Reported measurements

Q: What magnetic order has been measured for YCu3Mn4O12?
A: ferrimagnetic.

Q: What magnetic order has been measured for Fe2.5Mn0.5Si?
A: ferromagnetic.

Q: What magnetic order has been measured for BiFeO3 (R3c, rhombohedrally distorted perovskite, G-type with incommensurate cycloidal modulation, wavelength about 62 nm)?
A: antiferromagnetic.

Q: What magnetic order has been measured for SrMnBi2?
A: antiferromagnetic.

Task: give the experimental result for MnPt3 (ordered alloy).
Answer: magnetic order ferromagnetic

Task: give the experimental result for CuCl0.67Br0.33LaNb2O7 (P4/mmm, collinear).
Answer: magnetic order antiferromagnetic

Q: What magnetic order has been measured for LuFe2?
A: ferromagnetic.

Task: give the experimental result for Y1Gd1Tm1Ga0.8Fe4.2O12 (Ia-3d, garnet).
Answer: magnetic order ferrimagnetic